{"formula": "Cs3CoCl5 (after diamagnetic and TIP correction)", "source": "lab-measured", "Curie-Weiss temperature [K]": -4}